Li1.04Ni0.48Mn0.48O2 (powder, layered) by measurement -> unit cell a = 2.889 Å, c = 14.307 Å
Fe0.962Mo0.038 (Im-3m, bcc (A2)) by measurement -> unit cell a = 2.874 Å
TiC (cubic) by measurement -> unit cell a = 4.328 Å
Pr9O16 (triclinic) by measurement -> unit cell a = 6.5 Å, b = 8.4 Å, c = 6.5 Å